[lab-measured] MnB4 (298 K): microindentation hardness = 35.3 GPa
[lab-measured] Fe2B (film, load 50 gf, diffusion layer on C45 steel): microindentation hardness = 15 GPa
[lab-measured] W: microindentation hardness = 3.2 GPa
[lab-measured] MoSi2 (cast, load 0.5 N): microindentation hardness = 7.07 GPa
[lab-measured] UB4 (load 1 N, 298 K): microindentation hardness = 11.1 GPa
[lab-measured] ZrO2 (film, 1 um sputtered coating on steel, with Nb, Cr and Fe impurities): microindentation hardness = 14.5 GPa
[lab-measured] CoO (293 K): microindentation hardness = 3.7757 GPa
[lab-measured] TiSi2 (orthorhombic): microindentation hardness = 8.92 GPa